According to lab measurements, Ni0.80P0.20 (amorphous, film, electroless, 11.5 wt% P, 50 nm indentation depth) has a nanoindentation hardness of 6.5 GPa.
In the laboratory, Au (film, 1000 nm film on Si, grain size 76 nm, pile-up corrected, average for depth/thickness above 0.2) shows a nanoindentation hardness of 1.21 GPa.